compound	unit cell (lab-measured)
SrUF6 (D0_6)	a = 4.11 Å, c = 7.3 Å